Experiments find that Ba0.75Sr0.25Nb2O6 (at 632.8 nm, 298 K) has a birefringence of 0.055.
Experiments find that Mg3Si2O5(OH)4 (at 589 nm, chrysotile) has a birefringence of 0.013.
Experiments find that Mg7(SiO4)3F2 (humite) has a birefringence of 0.03.
Experiments find that CaMgSiO4 (monticellite) has a birefringence of 0.011.
Experiment gives SiO2 (at 589 nm, cristobalite (tetragonal)) a birefringence of 0.003.
Experiment gives SiO2 (at 336850 nm, quartz, at 890 GHz) a birefringence of 0.048.
Experiment gives Al2Si4O10(OH)2 (at 589 nm, pyrophyllite) a birefringence of 0.047.
Experiments find that Sb2S3 (Pnma, at 589 nm, stibnite, difference of two measured principal indices) has a birefringence of 0.75.
Experiment gives Al2SiO5 (at 589 nm, andalusite, maximum birefringence) a birefringence of 0.011.
Experiment gives CaSiO3 (at 589 nm, wollastonite, monoclinic, mean value, natural mineral) a birefringence of 0.015.
Experiments find that CaCO3 has a birefringence of 0.17.
Experiments find that BeAl2O4 (chrysoberyl, natural gem) has a birefringence of 0.009.
Experiment gives ZnCO3 (at 589 nm, smithsonite) a birefringence of 0.228.
Experiment gives S (at 589 nm) a birefringence of 0.29.
Experiments find that MgAl2(PO4)2(OH)2 (at 589 nm, lazulite) has a birefringence of 0.03.
Experiments find that Pb3O4 (at 589 nm, tetragonal) has a birefringence of 0.01.
Experiments find that SiO2 (at 589 nm, tridymite, gamma minus alpha) has a birefringence of 0.0025.
Experiment gives S (at 589 nm, α, orthorhombic) a birefringence of 0.288.
Experiment gives CaTiO3 (at 589 nm, perovskite, orthorhombic) a birefringence of 0.002.
Experiment gives Zn4Si2O7(OH)2(H2O) (hemimorphite, n_gamma minus n_alpha, natural mineral) a birefringence of 0.022.
Experiments find that NaNO3 (at 589 nm, soda-niter) has a birefringence of 0.251.
Experiments find that KMgSO4Cl(H2O)3 (at 589 nm, kainite, biaxial, gamma minus alpha) has a birefringence of 0.022.
Experiment gives BaTiO3 (at 546 nm, melt-grown, ferroelectric phase) a birefringence of 0.061.
Experiments find that ZrSiO4 (at 589 nm, zircon) has a birefringence of 0.059.
Experiments find that CuO (tenorite) has a birefringence of 0.54.
Experiments find that KAlSi3O8 (at 589 nm, microcline) has a birefringence of 0.008.
Experiments find that HgS (vermilion) has a birefringence of 0.33.
Experiments find that SrCO3 (at 589 nm, strontianite) has a birefringence of 0.148.
Experiments find that CaMg(CO3)2 (at 589 nm, dolomite, uniaxial negative) has a birefringence of 0.179.
Experiment gives Ca3Be2Si3O10(OH)2 (aminoffite) a birefringence of 0.01.
Experiment gives Al2SiO5 (sillimanite, visible) a birefringence of 0.021.
Experiments find that Mg3(Si2O5)(OH)4 (antigorite) has a birefringence of 0.011.